{"formula": "MnAs (P63/mmc, NiAs type)", "source": "measured", "unit cell": "a = 3.72 Å, c = 5.7 Å"}
{"formula": "NaBe4SbO7 (P63mc, swedenborgite)", "source": "measured", "unit cell": "a = 5.48 Å, c = 8.94 Å"}